compound, source, Néel temperature [K]
MnO (face-centered cubic), lab-measured, 122
"Y3Fe5O12 (amorphous, twin-roller quenched)", lab-measured, 40
"MnTe (P63/mmc, NiAs type)", lab-measured, 307
"Mn (I-43m, α, bulk, approximate)", lab-measured, 95
RbMnCl3 (hexagonal), lab-measured, 95
TbB50 (dimer-like magnetic transition), lab-measured, 17
Ca2Fe2O5 (orthorhombic), lab-measured, 730
ErCo2Ge2, lab-measured, 4.2